Laboratory data

compound, source, unit cell
"Nb0.8Au0.1Pt0.1 (Pm-3n, polycrystal, W3O type (cP8))", measured, a = 5.195 Å
"Fe (Fm-3m, γ, fcc, approximate, high temperature near 1083 C)", measured, a = 3.652 Å
"Nb2GaC (P63/mmc, H phase (Cr2AlC type))", measured, a = 3.13 Å
Ga0.53In0.47As (300 K), measured, a = 5.845 Å
CuAlGeSe4 (tetragonal), measured, a = 5.566 Å
Tl2Ba2CaCu2O8 (Tl-2212), measured, c = 29.3 Å
ErBa2Cu3O7 (orthorhombic 123), measured, a = 3.813 Å
Sr2(Ta0.88Nb0.12)2O7 (573 K), measured, "a = 3.967 Å, b = 27.247 Å, c = 5.705 Å"